Values from experiment

compound, source, cohesive energy [kJ/mol]
"Pb (standard enthalpy of atomisation at 298.15 K, 298 K)", measured, 195
"Au (atomization enthalpy of standard state, 298 K)", measured, 368.2
"Lu (standard enthalpy of atomisation from the element's standard state, not 0 K energy)", measured, 428
"Y (enthalpy of atomisation at 298 K, 298 K)", measured, 424.7
"Ag (standard atomisation enthalpy at 298 K, 298.15 K)", measured, 289.2
"Sr (atomization enthalpy at 25 C, 298 K)", measured, 163.6
"Sn (heat of atomization at 298 K, 298 K)", measured, 301
"Ta (sublimation enthalpy to atoms at 298 K, 298 K)", measured, 782
Np, measured, 440
B (rhombohedral), measured, 561.03
"C (Fd-3m, diamond, atomisation enthalpy at 298 K, 298 K)", measured, 713.1
"Sc (atomisation enthalpy at 298 K, from standard state, 298 K)", measured, 381.6
"Ag (enthalpy of atomisation at 298 K, from standard state, 298 K)", measured, 284.9
"Pb (atomisation enthalpy at 298.15 K, 298.15 K)", measured, 196
Mn (298 K), measured, 280.7
"C (graphite, standard enthalpy of atomisation)", measured, 718